Measured properties

compound	elastic constant C44 (experimental) [GPa]
Ti0.596Nb0.404 (Im-3m, bcc, annealed 65 h at 1700 C)	39.63
TlBr	7.54
Ag (extrapolated to 0 K, 0 K)	51.1
ZnS (cubic)	43.7
SiO2 (α-quartz, 298 K)	58.2
LiH (natural Li isotopes, adiabatic, 298 K)	46.04
MgO (Fm-3m, rock-salt, 293 K)	154.6
Fe (α (ferrite))	116
SiO2 (quartz, 293 K)	57.9
Cu (extrapolated to 0 K, 0 K)	82
KCl	6.5
NaCl	13
FeS2 (Pa-3, pyrite)	105.5
MnF2 (P42/mnm, rutile)	30
CaSO4(H2O)2 (gypsum, 298 K)	9.1
RbBr (Fm-3m, rock-salt, 300 K)	3.9
(Fe0.36Mg0.61Ca0.02)3Al2Si3O12 (garnet)	91.6
(ZrO2)0.8891(Y2O3)0.1109 (cubic, 973 K)	48
Ag0.9267Mg0.0733	45.24
Yb (Fm-3m, fcc)	17.7
BaF2 (293 K)	25.3
Fe2SiO4 (300 K)	32.4
Li (298 K)	9.6
Ge	70